Values from experiment

Experiment gives Nb5Mo35Re15Ru35Rh10 (P63/mmc, hcp) a superconducting temperature of 7.5 K.